Ti0.75Zr0.25
Forbidden gap: 0 eV

bismuth titanium niobate
Forbidden gap: 3.1 eV